Experimental results

In the laboratory, Er2GeO5 shows a melting point of 2000 °C.
In the laboratory, Sb2S2O (kermesite) shows a melting point of 516 °C.
According to lab measurements, FeAl (Pm-3m, B2) has a melting point of 1250 °C.
In the laboratory, Si4H10 shows a melting point of -89 °C.
In the laboratory, XeFSb2F11 shows a melting point of 79 °C.
According to lab measurements, Sm2O3 (approximate) has a melting point of 2320 °C.
According to lab measurements, Al2TiO5 (orthorhombic) has a melting point of 1860 °C.
In the laboratory, ZnO (approximate value) shows a melting point of 2000 °C.